As measured, SiO2 (amorphous, fused silica) is found to have a volume thermal expansion coefficient of 1.5 10⁻⁶/K.
SrTiO3 (Pm-3m, cubic perovskite, 1000 K) was studied experimentally, and its volume thermal expansion coefficient equals 36 10⁻⁶/K.
As2O3 (amorphous, 273 to 323 K) was studied experimentally, and its volume thermal expansion coefficient equals 110 10⁻⁶/K.
CdCl2 (293 to 423 K) was studied experimentally, and its volume thermal expansion coefficient equals 73 10⁻⁶/K.